Values from experiment

Cr2(SO4)3(NH4)2SO4(H2O)24 | measured | density 1750 kg/m³
NbN (cubic) | measured | density 8360 kg/m³